Measured properties

GdRh2 | measured | Curie temperature 67 K
Mn0.9Li0.1Se (Fm-3m, NaCl(B1) type, approximate; ferromagnetic only down to 70 K) | measured | Curie temperature 110 K
Li0.5Fe2.5O4 (ordered structure) | measured | Curie temperature 943 K
UGa2 | measured | Curie temperature 126 K
LaFe12O19 | measured | Curie temperature 695 K
Fe3Sn2 (monoclinic) | measured | Curie temperature 657 K
SnCo2O4 (Fd-3m, polycrystal, inverse spinel) | measured | Curie temperature 44 K
Eu1.005O (Eu-rich, metallic, approximate composition) | measured | Curie temperature 71.3 K
Ga0.91Mn0.09As (film, 100 nm thick film, about 15% of Mn interstitial) | measured | Curie temperature 65 K
Fe1.3Sn | measured | Curie temperature 676 K
Nd0.85K0.15MnO3 (Pnma, ceramic) | measured | Curie temperature 122 K
Ni | measured | Curie temperature 627.2 K
CrO2 (film, epitaxial) | measured | Curie temperature 390 K
Co2VO4 | measured | Curie temperature 158 K
GdRu2 (approximate) | measured | Curie temperature 83 K
Tb (from helical phase) | measured | Curie temperature 221 K
Co72.5Si16.5B11 (amorphous, melt-spun ribbon, nominal composition) | measured | Curie temperature 482.6 K
NpCl4 | measured | Curie temperature 6.7 K
Sm2Fe17N3 | measured | Curie temperature 752 K
Sm9Fe71B20 (amorphous, film, approximate) | measured | Curie temperature 585 K
YCo5 | measured | Curie temperature 975 K
ThCo3Fe2 | measured | Curie temperature 660 K
Gd5Sn4 (first-order magnetic ordering transition) | measured | Curie temperature 82 K
Tb0.9Y0.1 (antiferro-ferromagnetic transition on warming, large hysteresis, zero-pressure intercept) | measured | Curie temperature 180 K